Measured properties

formula	hyperfine field (experimental) [kOe]
Fe3O4 (powder, magnetite, A site, for Fe, 150 K)	508